Measured properties

According to lab measurements, Ag2HgI4 (α) has a density of 6 g/cm³.
According to lab measurements, Mn3Al2(SiO4)3 (Ia-3d, garnet, specific gravity) has a density of 4.2 g/cm³.
According to lab measurements, BaS (cubic, 298 K) has a density of 4.4 g/cm³.
According to lab measurements, Ge (initial density of shock samples) has a density of 5.3 g/cm³.
According to lab measurements, GeO2 (given as specific gravity) has a density of 4.2 g/cm³.
In the laboratory, Mg2SiO4 (Pnma, forsterite) shows a density of 3.2 g/cm³.
In the laboratory, VC (cubic) shows a density of 5.6 g/cm³.
According to lab measurements, Cd4GeS6 (monoclinic, calculated from X-ray cell) has a density of 4.7 g/cm³.
According to lab measurements, CrO2 (P42/mnm, rutile) has a density of 4.8 g/cm³.
In the laboratory, Ta2O5 (film, anodic film, 298 K) shows a density of 8 g/cm³.
In the laboratory, Ac (Fm-3m, fcc) shows a density of 10 g/cm³.
In the laboratory, Cu (Fm-3m, copper, specific gravity of mineral) shows a density of 8.9 g/cm³.
In the laboratory, Ba0.9Sr0.1Fe2O4 (Cmc21, orthorhombic, X-ray density) shows a density of 4.7 g/cm³.
According to lab measurements, CaO (Fm-3m, NaCl type) has a density of 3.3 g/cm³.
According to lab measurements, SiS2 has a density of 2 g/cm³.
In the laboratory, Pt0.8481Ir0.1519 (polycrystal, annealed) shows a density of 22 g/cm³.
In the laboratory, Xe (solid) shows a density of 3.4 g/cm³.
In the laboratory, Gd2(SO3)3(H2O)3 (triclinic, directly measured density) shows a density of 3.8 g/cm³.
According to lab measurements, Ca3Si2O7 (P21/c, rankinite, calculated from X-ray cell) has a density of 3 g/cm³.
According to lab measurements, CuPb4(SO4)2(OH)6 (chenite) has a density of 6 g/cm³.
In the laboratory, Au (specific gravity relative to water at 4 C) shows a density of 19 g/cm³.
In the laboratory, Ge0.4Na0.6Sb0.6Te1.6 (cubic, X-ray density, metastable, quenched) shows a density of 5.5 g/cm³.
In the laboratory, Eu5Sn3S12 (orthorhombic, from X-ray cell) shows a density of 5.5 g/cm³.
According to lab measurements, Gd (hexagonal) has a density of 7.9 g/cm³.
In the laboratory, K2UO2(SO4)2(H2O)2 (Pnma, calculated from measured cell) shows a density of 3.3 g/cm³.
According to lab measurements, ReP (cubic) has a density of 12 g/cm³.
In the laboratory, ThO2 (thorianite, natural mineral) shows a density of 9.7 g/cm³.
According to lab measurements, La2(CO3)3(H2O)8 (Pccn, orthorhombic, X-ray density) has a density of 2.7 g/cm³.
In the laboratory, C (pyrolytic carbon) shows a density of 2.2 g/cm³.
According to lab measurements, NbN0.927 (cubic, 48.1 at.% N, nitrided powder, 300 K) has a density of 8.3 g/cm³.
According to lab measurements, C60 (fullerene) has a density of 1.6 g/cm³.
According to lab measurements, BaY2Se4 (Pnma, CaFe2O4 type) has a density of 5.2 g/cm³.